{"formula": "LiI (Eu-doped)", "source": "experimental", "density [g/cm³]": 4.1}